| composition | unit cell, measured |
|---|---|
| Tb3InN (cubic) | a = 4.813 Å |